Measured properties

Experiments find that CdO (film, undoped, sputtered in pure oxygen, 1390 A thick, Hall, 298 K) has an electron mobility of 0.16 cm²/(V s). Experiments find that Cd0.8Zn0.2Te (300 K) has an electron mobility of 1350 cm²/(V s). Experiments find that GaN (film, unintentionally doped n-type epilayer on sapphire, MOCVD-grown at 1080 C, 298 K) has an electron mobility of 616 cm²/(V s). Experiments find that InP (film, 6.1e+18 carriers per cm³, Se-doped n-type LPE layer, Hall, 77 K) has an electron mobility of 1540 cm²/(V s). Experiments find that SiC (α, 300 K) has an electron mobility of 400 cm²/(V s). Experiments find that BaSnO3 (film, 1.6e+21 carriers per cm³, perovskite, Sb-doped) has an electron mobility of 1.8 cm²/(V s). Experiments find that ZnO (P63mc, wurtzite, n-type) has an electron mobility of 100 cm²/(V s). Experiment gives Ga0.97Al0.03Sb (film, n-type, Te-doped, apparent mobility, Hall, 77 K) an electron mobility of 4800 cm²/(V s). Experiment gives GaN an electron mobility of 1300 cm²/(V s). Experiment gives In1.99Zr0.01O3 (film, 1.4e+20 carriers per cm³, epitaxial, Zr-doped n-type, Hall) an electron mobility of 100 cm²/(V s). Experiments find that InAs has an electron mobility of 27000 cm²/(V s). Experiments find that Si3N4 (P31c, trigonal) has an electron mobility of 29 cm²/(V s). Experiment gives CdTe (F-43m, zinc blende, Hall, 10 K) an electron mobility of 60000 cm²/(V s). Experiments find that GaAs (low field, approximate, 298 K) has an electron mobility of 8800 cm²/(V s). Experiment gives Cd2SnO4 (amorphous, film, 2.9e+20 carriers per cm³, pulsed laser deposited at 500 C in N2, Hall, 298 K) an electron mobility of 45 cm²/(V s). Experiments find that Si (highest experimental value, Hall, 77 K) has an electron mobility of 19000 cm²/(V s). Experiments find that Ga2O3 (C2/m, film, β, n-type, highest reported for epitaxial films, Hall, 298 K) has an electron mobility of 194 cm²/(V s). Experiments find that AlN (P63mc, wurtzite, 298 K) has an electron mobility of 200 cm²/(V s). Experiment gives GaP0.8As0.2 (1.4e+18 carriers per cm³, Se doped, 125 K) an electron mobility of 150 cm²/(V s). Experiment gives ZnSe (film, MOVPE-grown at 350 °C, 298 K) an electron mobility of 500 cm²/(V s). Experiment gives Ni0.75Fe2.25O4 (Hall, 298 K) an electron mobility of 0.048 cm²/(V s). Experiments find that GaAs (low field, from velocity-field curve, 300 K) has an electron mobility of 8500 cm²/(V s). Experiment gives ZnO (film, 4.5e+19 carriers per cm³, n-type, unimplanted film, Hall, 298 K) an electron mobility of 2.1 cm²/(V s). Experiments find that In0.94Fe0.06As (film, n-type, low-temperature MBE film, 3.5 K) has an electron mobility of 100 cm²/(V s). Experiments find that InSb (stoichiometric solid, R times sigma, extrapolated to melting point, Hall) has an electron mobility of 8000 cm²/(V s). Experiment gives GaN (film, 1.7e+19 carriers per cm³, n-type, Si-doped, on sapphire, 298 K) an electron mobility of 115 cm²/(V s). Experiments find that GaAs (film, epitaxial MOCVD film, total impurities about 4e14 cm-3, 77 K) has an electron mobility of 139000 cm²/(V s). Experiments find that Ga2O3 (C2/m, film, 8e+19 carriers per cm³, β, approximate, Si- or Sn-doped, homoepitaxial on (010)) has an electron mobility of 50 cm²/(V s). Experiment gives GaP (F-43m, zincblende, carrier density below 1e15 cm-3, 77 K) an electron mobility of 2800 cm²/(V s). Experiment gives ZnO (film, 1.8e+21 carriers per cm³, Al-doped, sputtered polycrystalline film, c-axis textured, Hall) an electron mobility of 8.2 cm²/(V s). Experiment gives InSb (78 K) an electron mobility of 460000 cm²/(V s). Experiment gives GaAs (relatively pure samples, Hall, 300 K) an electron mobility of 9340 cm²/(V s).